Values from experiment

As measured, MnO (manganosite, 298 K) is found to have a heat capacity of 44.16 J/(mol K).
NaCN (298 K) was studied experimentally, and its heat capacity equals 68.7 J/(mol K).